Measured properties

Experiment gives Sr (polycrystal, 298 K) a Young's modulus of 16 GPa.